Reported measurements

compound, source, linear thermal expansion coefficient [10⁻⁶/K]
Au (283 K), experimental, 14
Sn, experimental, 22
MgO (600 K), experimental, 13
"ZrO2 (ceramic, 298 K)", experimental, 11
"Zr2O(PO4)2 (ceramic, β, 373 to 1473 K)", experimental, 3.3
"ZrSiO4 (average coefficient, along c)", experimental, 6.2
"HgBr (along b, 300 K)", experimental, 45
MgO (293 to 1673 K), experimental, 16
ZnS (173 K), experimental, 4.6
Ho (hexagonal), experimental, 11
"LaNbO4 (I41/a, tetragonal scheelite-type, average above the monoclinic-tetragonal transition)", experimental, 8.6
"Cr (bcc, 298 K)", experimental, 7
"SiO2 (quartz, in the basal plane, 273 to 373 K)", experimental, 14
"KGd(WO4)2 (monoclinic, along [010])", experimental, 3.6
"SiO2 (tridymite, well-ordered tridymite S, after H3PO4 treatment, mean over axes, 473 to 573 K)", experimental, 0
Sn (500 K), experimental, 27